Experimental results

U (Cmcm, α, approximate, 873 K) was studied experimentally, and its Vickers hardness equals 12 kgf/mm².
As measured, Cr2N (hexagonal) is found to have a Vickers hardness of 1571 kgf/mm².
As measured, Si3N4 is found to have a Vickers hardness of 1686 kgf/mm².
W ((110) face, 300 g load, grown on a Pintsch wire) was studied experimentally, and its Vickers hardness equals 385 kgf/mm².
FeO(OH) (lepidocrocite) was studied experimentally, and its Vickers hardness equals 724 kgf/mm².
As measured, CrN is found to have a Vickers hardness of 1100 kgf/mm².
As measured, W0.33NbMoTa (Im-3m, polycrystal, bcc, laser-deposited, as-built, porous sample, 298 K) is found to have a Vickers hardness of 485.3 kgf/mm².
As measured, TiN (film, HV 0.05, typical value for cutting tool coating) is found to have a Vickers hardness of 2200 kgf/mm².
Pt0.936Ni0.064 (2 wt% solute, solution-treated and water-quenched) was studied experimentally, and its Vickers hardness equals 102 kgf/mm².
Ca (fcc) was studied experimentally, and its Vickers hardness equals 17 kgf/mm².
As measured, Al2SiO4F2 (topaz, microhardness) is found to have a Vickers hardness of 1400 kgf/mm².
As measured, Si3N4 (ceramic, 96.8% dense) is found to have a Vickers hardness of 1750 kgf/mm².
As measured, Ag (hydrogen-annealed at 650 C) is found to have a Vickers hardness of 25 kgf/mm².
As measured, CrN (film, sputtered coating on 42CrMo4 steel, HV0.015) is found to have a Vickers hardness of 2130 kgf/mm².
As measured, Cu3Sn (ε, refined primary grains in Cu-70%Sn alloy, 440 W ultrasound solidification, sample bottom) is found to have a Vickers hardness of 514.6 kgf/mm².
MoSi2 (I4/mmm, C11b, 298 K) was studied experimentally, and its Vickers hardness equals 750 kgf/mm².